Experimental results

compound	transverse speed of sound (experimental) [m/s]
Hf (P63/mmc, hcp)	2000
LiNbO3 (quasi-transverse, polarised nearly perpendicular to X, along Y+163° cut normal)	4560
Cr	3860
Cu (Fm-3m, A1 (fcc))	2320
Zn (rolled, 293 K)	2421
Sb (295 K)	1800
Zn4Si2O7(OH)2(H2O) (hemimorphite, single observed shear mode, near a-c plane; along = direction cosines, along [-0.773,0.016,-0.634], 298 K)	2861
Zn (polycrystal, hcp)	2353
TiS2 (polycrystal, textured, slower mode, governed by interlayer bonding, in the basal plane)	2799
PbS (Fm-3m, NaCl type)	1910
SiO2 (amorphous, fused quartz, 293 K)	3765
Al23O27N5 (ceramic, γ-AlON, cubic spinel structure)	6040